Laboratory data

| formula | defect level above the valence band [eV], measured |
|---|---|
| GaN (P63mc, wurtzite, acceptor, 0/- ionization level, for Mg) | 0.16 |
| Ge (donor, +/0, for Ag) | 0.035 |
| Si (diamond, acceptor, for In) | 0.16 |
| Ge (second level, for Zn) | 0.09 |
| Si (hole trap, for Ni) | 0.21 |
| GaAs (acceptor, Cu on Ga site, Jahn-Teller distorted, for Cu) | 0.16 |
| ZnS (acceptor, approximate, for Cu) | 1.2 |
| Si (double acceptor, for Zn) | 0.31 |
| Ge (single acceptor 0/-, substitutional, corrected for Poole-Frenkel effect, for Ti) | 0.028 |
| SiC (4H, deep donor, HK4 center, p-type sample, for carbon vacancy) | 1.5 |
| Ge (substitutional, donor, +/0, apparent activation energy, for Cr) | 0.015 |
| TiO2 (I41/amd, anatase, for C) | 0.46 |
| GaP (Cu A center, for Cu, 0 K) | 0.5 |
| Si (acceptor, hole trap H2, for carbon-oxygen-hydrogen (COH) complex) | 0.36 |
| Si (donor, for V-Au pair) | 0.42 |
| GaAs (second acceptor level, substitutional, for Ni, 202 K) | 1 |
| GaAs (for Cu) | 0.25 |
| SiC (R3m, 15R, acceptor, for Al) | 0.21 |
| Ge (acceptor, 0/-, substitutional, for Ni) | 0.23 |
| Si (2e+17 carriers per cm³, acceptor, lowered by heavy doping, for B) | 0.032 |
| GaAs (acceptor, complex centre, approximate, LPE material, for Si) | 0.1 |
| SiC (F-43m, 3C, deep boron acceptor, optical ionisation energy, for B) | 0.73 |
| Al0.27Ga0.73N (acceptor, activation energy, for Mg) | 0.31 |
| Ge (acceptor, for Al) | 0.011 |
| CdTe (acceptor, doubly charged V_Cd2-, for Cd vacancy) | 0.43 |
| Ge (acceptor, Au- ion, for Au) | 0.15 |
| GaAs (hole trap HL3, thermal emission energy, for Fe) | 0.59 |
| ZnTe (acceptor, Cr2+ to Cr1+, optical ionization energy including lattice relaxation, for Cr) | 1.5 |
| SiC (deep boron-related level, site uncertain, for B) | 0.65 |
| Si (acceptor, lowest of three levels, for Cu) | 0.24 |
| Si (quenched, float zone, for Cu) | 0.41 |
| Si (acceptor, substitutional, ion-implanted into n-Si, annealed 450 C, for B) | 0.065 |